Reported measurements

Sc12Ga10O33 (orthorhombic) was studied experimentally, and its unit cell equals a = 13.85 Å, b = 9.8 Å, c = 9.85 Å.
As measured, Ag (internal diffraction standard, 298 K) is found to have a unit cell of a = 4.086 Å.
Pu2S3 (γ, cubic) was studied experimentally, and its unit cell equals a = 8.455 Å.
As measured, Ca10(SiO4)3(SO4)3(OH)2 (hydroxylellestadite, monoclinic) is found to have a unit cell of a = 9.476 Å, b = 9.508 Å, c = 6.919 Å.
HgSe (F-43m, zinc blende) was studied experimentally, and its unit cell equals a = 6.068 Å.
Be (powder, c.p.h., 297 K) was studied experimentally, and its unit cell equals a = 2.286 Å, c = 3.584 Å.
As measured, YNbO4 (fergusonite (monoclinic), synthetic sample, C2/c setting) is found to have a unit cell of a = 7.037 Å, b = 10.945 Å, c = 5.298 Å.
As measured, Sb2Se3 (orthorhombic, along c, 298 K) is found to have a unit cell of c = 11.63 Å.